Laboratory data

## B4C (ceramic, hot pressed, 99.5% dense)
Experimental results
transverse speed of sound: 8.65 km/s

## H2O (polycrystal, ice I, natural ice sheet)
Experimental results
transverse speed of sound: 1.846 km/s

## Al (isotropic solid, 293 K)
Experimental results
transverse speed of sound: 3.08 km/s

## Sn
Experimental results
transverse speed of sound: 1.61 km/s

## Mg3Al2(SiO4)3 (pyrope garnet, 298 K)
Experimental results
transverse speed of sound: 5.02 km/s

## CaAl2Si2O8 (anorthite, slowest shear wave, along [010])
Experimental results
transverse speed of sound: 2.91 km/s

## KCl (Fm-3m, rock salt, Hill average from single-crystal elastic constants, 298 K)
Experimental results
transverse speed of sound: 2.182 km/s

## MnF2 (P42/mnm, rutile, Hill average of single-crystal constants, 300 K)
Experimental results
transverse speed of sound: 2.841 km/s

## Mg3Al2Si3O12 (Ia-3d, pyrope, Voigt-Reuss-Hill average, 298 K)
Experimental results
transverse speed of sound: 5.05 km/s

## Tl3VS4 (I-43m, cubic, polarised along c, along [110])
Experimental results
transverse speed of sound: 0.96 km/s

## Mn1.62Fe1.38Al2Si3O12 (Ia-3d, garnet, polarised along [1-10], along [110])
Experimental results
transverse speed of sound: 4.85 km/s

## Na0.91Ca0.09Al1.09Si2.91O8 (plagioclase, displacement along [100], along [010])
Experimental results
transverse speed of sound: 3.56 km/s

## Sn
Experimental results
transverse speed of sound: 1.77 km/s

## Na2CoGeO4 (polarised along b, along a)
Experimental results
transverse speed of sound: 3.23 km/s

## BN (F-43m, cubic, along [100])
Experimental results
transverse speed of sound: 11.8 km/s

## La2CuO4 (ceramic)
Experimental results
transverse speed of sound: 2.84 km/s